As measured, Zr (calorimetric, 2 to 4 K) is found to have a Debye temperature of 270 K.